Experimental results

composition, source, magnetic order
"TbPt2Si2 (P4/nmm, CaBe2Ge2 type)", measured, antiferromagnetic
UP0.63Se0.37 (polycrystal), measured, ferromagnetic
"HoIr4B4 (P42/nmc, CeCo4B4 type)", measured, antiferromagnetic
"NaVSe2 (C2/m, powder, monoclinic, distorted type II)", measured, antiferromagnetic